## VO2 (P42/mnm, VO2 (R), rutile)
Experimental results
unit cell: a = 4.554 Å, c = 2.85 Å